Laboratory data

In the laboratory, Na2Cu(SO4)2(H2O)2 (kroehnkite) shows a density of 2.9 g/cm³. In the laboratory, NaCaB5O6(OH)6(H2O)5 (P-1, ulexite, from X-ray cell) shows a density of 1.955 g/cm³. In the laboratory, Na4P2O7(H2O)10 (C2/c) shows a density of 1.83 g/cm³. According to lab measurements, Cu2CoSiS4 (tetragonal, calculated from X-ray cell) has a density of 3.96 g/cm³. According to lab measurements, Ce2(WO4)3 (monoclinic) has a density of 6.77 g/cm³. According to lab measurements, Ba2Ce(CO3)3F (zhonghuacerite, calculated from X-ray cell) has a density of 4.66 g/cm³. According to lab measurements, LiAlSi2O6 (γ-spodumene (high-quartz structure)) has a density of 2.395 g/cm³. According to lab measurements, B4C (ambient crystal density) has a density of 2.52 g/cm³. In the laboratory, Ag5SbS4 (stephanite, specific gravity) shows a density of 6.25 g/cm³. In the laboratory, Ti (hexagonal) shows a density of 4.5 g/cm³. In the laboratory, Fe2O3 shows a density of 5.242 g/cm³. According to lab measurements, Sb (printed as specific gravity) has a density of 6.61 g/cm³. In the laboratory, WC shows a density of 15.55 g/cm³. According to lab measurements, Ca2FeAl2(BSi4O15)(OH) (P-1, ferroaxinite) has a density of 3.3 g/cm³. According to lab measurements, Ce (293 K) has a density of 6.65 g/cm³. In the laboratory, NiSe2 (cubic, 293 K) shows a density of 6.795 g/cm³. According to lab measurements, NaPO3 (soluble form of metaphosphate) has a density of 2.476 g/cm³. According to lab measurements, UAl2Ge2 (cubic, partly disordered AuCu3 type) has a density of 7.73 g/cm³. In the laboratory, FeBr2 (P-3m1, C6) shows a density of 4.636 g/cm³. According to lab measurements, Ru (P63/mmc, hcp, uncertain, 298 K) has a density of 12.41 g/cm³. According to lab measurements, Fe3(SO4)4(H2O)22 (bilinite, from unit cell) has a density of 1.993 g/cm³. According to lab measurements, Cd (distorted hexagonal) has a density of 8.65 g/cm³. According to lab measurements, Se (crystalline solid, 273 K) has a density of 4.79 g/cm³. In the laboratory, Al (polycrystal, microwave-sintered pellet) shows a density of 2.7 g/cm³.